Measured properties

## KCl (at 656 nm, 293 K)
Experimental results
refractive index: 1.4878

## Fe2O3
Experimental results
refractive index: 3

## MoS2 (P63/mmc, 2H, long-wavelength limit, n-type, in the basal plane, 77 K)
Experimental results
refractive index: 4.52

## GaAs (at 60 nm)
Experimental results
refractive index: 1.058

## PbCO3 (at 589 nm, least principal value)
Experimental results
refractive index: 1.804

## Mg3Si2O5(OH)4 (at 589 nm, antigorite, single value for birefringent crystal)
Experimental results
refractive index: 1.57

## SiO2 (film, at 193 nm, ion beam sputtered)
Experimental results
refractive index: 1.61

## AgGaS2 (at 600 nm, along c, 293 K)
Experimental results
refractive index: 2.5303

## Na2Fe(CN)5NO(H2O)2 (at 589 nm, orthorhombic, middle principal value)
Experimental results
refractive index: 1.575

## SiO2 (at 1.22364e+06 nm, quartz, at 245 GHz, along c, 298 K)
Experimental results
refractive index: 2.1533

## Li2SO4 (at 589 nm, monoclinic, single value)
Experimental results
refractive index: 1.465

## KFe(SO4)2(H2O)4 (at 589 nm, goldichite, least principal value)
Experimental results
refractive index: 1.582

## MgF2 (infrared)
Experimental results
refractive index: 1.35

## Be3Al2Si6O18 (at 589 nm, beryl, along c)
Experimental results
refractive index: 1.57

## FeSiO3 (Pbca, at 589 nm, orthopyroxene, middle principal value)
Experimental results
refractive index: 1.77

## LiSrAlF6 (P-31c, Ce-doped laser host)
Experimental results
refractive index: 1.41

## Bi4Ge3O12 (cubic)
Experimental results
refractive index: 2.15

## BAs (F-43m, at 908 nm, zincblende)
Experimental results
refractive index: 3.04

## Al2O3 (at 694 nm, ruby, Cr-doped, 1.6e19 cm-3, 300 K)
Experimental results
refractive index: 1.76

## Te (at 5300 nm, along c, 293 K)
Experimental results
refractive index: 6.3

## PbTe
Experimental results
refractive index: 5.8

## Co3(AsO4)2(H2O)8 (at 589 nm, erythrite, single value)
Experimental results
refractive index: 1.66

## Na2Al2Si3O10(H2O)2 (at 589 nm, natrolite, middle principal value)
Experimental results
refractive index: 1.481

## AlO(OH) (at 589 nm, diaspore)
Experimental results
refractive index: 1.72